[experimental] Cu3SbS4 (I-42m, at 640 nm, famatinite, R1, polished section): reflectance = 26 %